Values from experiment

Cr4B (orthorhombic) | experimental | unit cell a = 4.26 Å, b = 7.38 Å, c = 14.71 Å
Ta2C (hexagonal) | experimental | unit cell a = 3.11 Å
Ni0.57Co0.43Fe0.11V0.63Mo0.26P (grammatikopoulosite, Co2Si type) | experimental | unit cell a = 5.89 Å, b = 3.57 Å, c = 6.81 Å
RbH (Fm-3m, rock-salt) | experimental | unit cell a = 6.05 Å
Pd8As3 (stillwaterite) | experimental | unit cell a = 7.4 Å, c = 10.31 Å
Nd3Rh4Sn13 (La3Rh4Sn13 type) | experimental | unit cell a = 9.68 Å
YBa2Cu3O7 (orthorhombic) | experimental | unit cell a = 3.83 Å, b = 3.88 Å, c = 11.68 Å
LiAl(SiO3)2 (spodumene) | experimental | unit cell a = 9.45 Å, b = 8.39 Å, c = 5.21 Å
Nb2N (β) | experimental | unit cell a = 3.06 Å
CoB (orthorhombic) | experimental | unit cell a = 3.95 Å, b = 5.24 Å, c = 3.04 Å
HgS (zincblende, 298 K) | experimental | unit cell a = 5.84 Å
C3N4 (orthorhombic, recovered to ambient pressure) | experimental | unit cell c = 4.04 Å
SnS (oP8) | experimental | unit cell a = 11.2 Å
Ag7SnP3S12 (monoclinic) | experimental | unit cell a = 10.59 Å, b = 10.21 Å, c = 21.16 Å
La2SiO5 | experimental | unit cell a = 9.33 Å, b = 7.51 Å, c = 7.03 Å
Au2Cd (ζ, hP2) | experimental | unit cell a = 2.93 Å